CaV2O6 (295.93 K) by measurement -> heat capacity 166 J/(mol K)